Reported measurements

| compound | shear modulus [GPa], measured |
|---|---|
| NaCl (isotropic-solid value) | 14.8 |
| Ge25Se75 (amorphous, derived from Young's modulus and Poisson's ratio) | 8.61 |
| ZnS (sphalerite, isotropic polycrystalline average) | 32.3 |
| KZnF3 (Pm-3m, cubic perovskite, Hill average of measured single-crystal elastic constants, 295 K) | 39.2 |
| MgO (Fm-3m, rock salt, Hill average from single-crystal constants, 298 K) | 131.04 |
| Cu (polycrystal, oxygen-free copper, 99.95%) | 44.1 |
| FeSiO3 (ferrosilite, orthorhombic pyroxene, isotropic average, 298 K) | 52 |
| MgCu2 (Fd-3m, Voigt average from measured stiffnesses) | 36 |
| CaCO3 (calcite, isotropic polycrystalline average) | 32 |
| CaF2 (Hill average of single-crystal elastic constants, 298 K) | 42.6 |
| Pt (Fm-3m, fcc) | 61.2 |
| RbCaF3 (Pm-3m, cubic perovskite, Hill average of measured single-crystal elastic constants, 298 K) | 27.28 |
| CaSO4 (anhydrite, isotropic polycrystal average) | 29.1 |
| BeO (polycrystal, 298 K) | 161.8 |
| Sn | 20.6 |
| Mg2SiO4 (forsterite) | 81.6 |